Experimental results

| composition | grain-boundary energy [J/m²], experimental |
|---|---|
| Au (general grain boundary) | 0.38 |
| Nb (high-angle boundary, from groove-angle ratio and measured surface energy, 2523 K) | 0.76 |